## Y (atomization enthalpy at 298 K, not 0 K, 298 K)
Measured results
cohesive energy: 424.7 kJ/mol

## W (Im-3m, bcc, standard enthalpy of atomization, 298 K)
Measured results
cohesive energy: 850 kJ/mol